Laboratory data

formula & method & Young's modulus [GPa] \\
\hline
Al2O3 (R-3c, alpha, sapphire, 773 K) & experiment & 332 \\
Ni (polycrystal, soft, 293 K) & experiment & 199 \\